Measured properties

BaTiO3 (approximate, on cooling from cubic phase, depends on sample purity) by measurement -> ferroelectric Curie temperature 132 °C
Sb5O7I (Pc, 4MA (eta)) by measurement -> ferroelectric Curie temperature 182 °C
Bi0.36Pb0.64Sc0.36Ti0.64O3 (ceramic, perovskite, undoped) by measurement -> ferroelectric Curie temperature 445 °C
PbNb2O6 (ceramic) by measurement -> ferroelectric Curie temperature 500 °C